In the laboratory, InNd3C (Pm-3m, cubic antiperovskite) shows a unit cell of a = 5.045 Å.
In the laboratory, ZrRe2 (P63/mmc, C14) shows a unit cell of a = 5.281 Å, c = 8.652 Å.